As measured, Ag (polycrystal, 3d5/2, energy-scale calibration reference, clean foil, for Ag) is found to have a core-level binding energy of 368.3 eV.

As measured, HgS (4f7/2, for Hg) is found to have a core-level binding energy of 101 eV.